Y3Os4Ge13 is a metallic conductor, and has no bandgap.

The bandgap of LaOs4As12 is 0 eV, as it is metallic.